{"formula": "TiO2 (P42/mnm, rutile, along c, 273 K)", "source": "measured", "linear thermal expansion coefficient [10⁻⁶/K]": 8.3}
{"formula": "LiAlSi2O6 (β-spodumene, mean linear, 293 to 1273 K)", "source": "measured", "linear thermal expansion coefficient [10⁻⁶/K]": 0.9}
{"formula": "ZnSe (F-43m, zincblende, 300 K)", "source": "measured", "linear thermal expansion coefficient [10⁻⁶/K]": 6.8}
{"formula": "Al2O3 (mean coefficient, in the basal plane, 293 to 773 K)", "source": "measured", "linear thermal expansion coefficient [10⁻⁶/K]": 7.7}